Measured properties

formula & method & piezoelectric coefficient d33 [pC/N] \\
\hline
ZnO (hexagonal, 298 K) & experiment & 12 \\
K0.44Na0.52Li0.04Nb0.84Ta0.10Sb0.06O3 (film, thin film on substrate) & experiment & 53 \\
ZnO (P63mc, zincite) & experiment & 12 \\
Na0.475K0.475Ca0.05Nb0.95Ti0.05O3 (ceramic) & experiment & 241 \\
Ba0.95Bi0.025K0.025TiO3 (ceramic, doped with 0.1 wt% Mn) & experiment & 76 \\
Sr1.85Ca0.15NaNb5O15 (ceramic, tungsten bronze, textured 88%, RTGG) & experiment & 162 \\
CaBi6Nb2Ti3O21 (film, CaBi2Nb2O9-Bi4Ti3O12 intergrowth, approximate, converse effect under field, (200)/(020)-textured 200 nm film) & experiment & 90 \\
Pb0.95Sr0.05(Zn0.0667Nb0.1333Zr0.4Ti0.4)O3 (ceramic, perovskite) & experiment & 465 \\